Experimental results

Task: give the experimental result for Be2(BO3)(OH) (Pbca, hambergite).
Answer: density 2.4 g/cm³

Q: What density has been measured for HfN?
A: 14 g/cm³.

Task: give the experimental result for PrBr3 (hexagonal).
Answer: density 5.3 g/cm³

Task: give the experimental result for LiCoO2 (R-3m, layered alpha-NaFeO2 type, theoretical (crystal) density).
Answer: density 5.1 g/cm³

Q: What density has been measured for InSb (zincblende, 300 K)?
A: 5.8 g/cm³.

Q: What density has been measured for Co3C?
A: 8.1 g/cm³.

Task: give the experimental result for Fe2O3 (ignited in O2, slightly iron-deficient).
Answer: density 5.2 g/cm³

Q: What density has been measured for Ru2S2(NH3)10Cl4(H2O)2 (Pnma)?
A: 1.9 g/cm³.

Q: What density has been measured for K2ReCl6 (Fm-3m, J1_1 type)?
A: 3.3 g/cm³.

Q: What density has been measured for SiO2 (amorphous, quartz amorphised by 60 GPa shock wave)?
A: 2.2 g/cm³.

Q: What density has been measured for SiO2 (C2/c, moganite (lutecite), monoclinic, calculated from X-ray cell)?
A: 2.6 g/cm³.

Q: What density has been measured for BaHgS2 (orthorhombic)?
A: 5.9 g/cm³.

Task: give the experimental result for CaAl2Si2O7(OH)2(H2O) (Cmcm, lawsonite, calculated from X-ray cell).
Answer: density 3.1 g/cm³

Task: give the experimental result for B4C.
Answer: density 2.5 g/cm³

Task: give the experimental result for Al11(PO4)9(OH)6(H2O)38 (vashegyite).
Answer: density 1.9 g/cm³

Q: What density has been measured for CdCr2S4?
A: 4.3 g/cm³.